Reported measurements

- Ba0.9Sr0.1MnO3 (powder, 2H hexagonal perovskite, Mn 2p3/2, Mn(IV) component; minor secondary phases present, for Mn): core-level binding energy (experimental) 642.4 eV
- Fe2O3 (2p3/2, for Fe): core-level binding energy (experimental) 711.5 eV
- SrF2 (Fm-3m, fluorite, 1s, charging and energy reference uncertain, for F): core-level binding energy (experimental) 693.5 eV
- Tl2Ba2CuO6 (3d3/2, for Ba): core-level binding energy (experimental) 793.2 eV
- CrO2 (2p3/2, for Cr): core-level binding energy (experimental) 576.3 eV
- Ni (3p1/2, relative to Fermi level, for Ni): core-level binding energy (experimental) 68 eV
- Sr (3s, for Sr): core-level binding energy (experimental) 358.7 eV
- SnO (film, 3d3/2, film 3-4 nm thick, for Sn): core-level binding energy (experimental) 494.48 eV
- TiO2 (anatase, Ti 2p1/2, pristine nanotube array, for Ti): core-level binding energy (experimental) 464.1 eV
- SnO2 (powder, rutile, 3d5/2, oxygen-deficient sample, for Sn): core-level binding energy (experimental) 486 eV
- AlF1.9(OH)1.1(H2O)1 (powder, pyrochlore, Al 2s, charge reference C 1s 285 eV, for Al): core-level binding energy (experimental) 120.9 eV
- MgO (film, 1s, C 1s at 284.6 eV, at MgO/Co interface, for O): core-level binding energy (experimental) 530.9 eV
- Ca1.97Sm0.03GaNbO6 (Pnma, powder, double perovskite, 2p, higher-energy peak of doublet, C 1s referenced, for Ca): core-level binding energy (experimental) 350.41 eV
- Co (3s, for Co): core-level binding energy (experimental) 101 eV
- TiC (1s, for C): core-level binding energy (experimental) 281.8 eV
- Na (K, for Na): core-level binding energy (experimental) 1072 eV
- KI (3d3/2, for I): core-level binding energy (experimental) 630 eV
- Tl2Ba2CaCu2O8 (Tl-2212, 4f7/2, scraped in vacuum, for Tl): core-level binding energy (experimental) 118.1 eV
- CuO (powder, monoclinic, O 1s, lowest-energy fitted component, assigned to lattice O2-, for O): core-level binding energy (experimental) 529.85 eV
- KCl (3s, for K): core-level binding energy (experimental) 32 eV
- Sr (N2 (4p1/2), for Sr): core-level binding energy (experimental) 20 eV
- HB (B 1s, B-H-B bridging site, hydrogen boride sheets, photon energy 285 eV, for B): core-level binding energy (experimental) 187.67 eV
- ZnO (film, N 1s, N-doped and Ga-N co-doped sol-gel films, for N): core-level binding energy (experimental) 397 eV
- W (4p1/2, for W): core-level binding energy (experimental) 490.4 eV